composition & method & unit cell \\
\hline
ZnK4(P3O9)2(H2O)6 (originally described as tetrahydrate) & experiment & a = 12.444 Å, b = 10.978 Å, c = 9.624 Å \\
Au2Al (orthorhombic) & experiment & a = 3.36 Å, b = 8.84 Å, c = 3.21 Å \\
Ga2InAsSe3 (powder, cubic) & experiment & a = 5.611 Å \\
V0.985Al0.015O2 (M2, 323 K) & experiment & a = 9.06 Å, b = 5.8 Å, c = 4.522 Å \\
OsS2 (Pa-3, pyrite type (C2)) & experiment & a = 5.65 Å \\
Ca3SiO4Br2 (triclinic cell) & experiment & a = 8.005 Å, b = 8.72 Å, c = 11.749 Å \\
NaF (Fm-3m, villiaumite, annealed) & experiment & a = 4.628 Å \\
TbCoSn (TiNiSi type) & experiment & a = 7.26 Å, b = 4.534 Å \\
BiI3 (R-3, polycrystal) & experiment & a = 7.512 Å, c = 20.7 Å \\
KFeF4 (phase III, Pmcn setting, 295 K) & experiment & a = 7.64 Å, b = 7.81 Å, c = 12.33 Å \\
Pb7Sb8S19 (heteromorphite) & experiment & a = 13.6 Å, b = 11.93 Å, c = 21.22 Å \\
Zr(PO3)4 (monoclinic Cc) & experiment & a = 13.495 Å, b = 28.799 Å, c = 8.658 Å \\
NiS (P63/mmc, powder, β, NiAs type, prepared at 700 °C) & experiment & a = 3.438 Å, c = 5.348 Å \\
Cd3PCl3 (P-3, powder, trigonal) & experiment & a = 7.633 Å, c = 7.133 Å \\
Tl2Ca3Ba2Cu4O12 (2324-phase, nominal formula, oxygen content not determined; analysed cations Tl2.1Ca2.6Ba2Cu3.8) & experiment & a = 3.85 Å, c = 42 Å \\
CeCo4B (P6/mmm, CeCo4B type, 298 K) & experiment & c = 6.932 Å \\